Experiments find that Zr3Rh (amorphous, melt-spun metallic glass, nominal composition) has a density of 7.5 g/cm³.